| compound | density [g/cm³], experimental |
|---|---|
| K2TiO3 (orthorhombic, 298 K) | 3.1 |
| KPF6 | 2.6 |
| (PbS)1.18(TiS2)2 (polycrystal) | 4.7 |
| CaO (lime, 298 K) | 3.3 |
| Tl4PbSe3 (tetragonal, experimental density) | 9.1 |
| Ta2N | 16 |
| SiO2 (low quartz) | 2.6 |
| Mg2SiO4 (forsterite, average of 10 measurements, synthetic Czochralski crystal, 296 K) | 3.2 |
| ReSi2 | 11 |
| KB6 (cubic, theoretical density) | 2.3 |
| CrSb | 7.1 |
| NaNO3 (soda-niter) | 2.3 |
| B4C (ceramic, fully dense) | 2.5 |
| CaWO4 (scheelite) | 6.1 |
| MnS2 (hauerite, specific gravity of natural mineral) | 3.5 |
| Cr2O3 (α-Al2O3 structure, relative density) | 5.2 |
| CaSiO3 (amorphous, glass) | 2.9 |
| CdCr2Se4 (Fd-3m, spinel, X-ray density) | 5.7 |
| S (orthorhombic, natural mineral, specific gravity) | 2.1 |
| Ca9Zn4Sb9 (Pbam, Ca9Mn4Bi9 type) | 4.6 |
| Ho (293 K) | 8.8 |
| LiMn2O4 (spinel) | 4.3 |
| K2SnTe5 (tetragonal) | 5.1 |
| Ca10(PO4)6(OH)2 (hydroxyapatite, 298 K) | 3.1 |